Values from experiment

V (bcc, dilute limit, for D) by measurement -> diffusion prefactor D0 0.00038 cm²/s
CuFeS2 (chalcopyrite, natural mineral, Tintic, for Cu) by measurement -> diffusion prefactor D0 2.8e-07 cm²/s
Nb (second term of two-exponential fit, for Nb, 1354 to 2690 K) by measurement -> diffusion prefactor D0 4.6 cm²/s
Co0.543Ga0.457 (polycrystal, for Ga, 1250 to 1340 K) by measurement -> diffusion prefactor D0 1500 cm²/s